Experimental results

KAlSi3O8 (C2/m, at 589 nm, orthoclase, least principal value) by measurement -> refractive index 1.518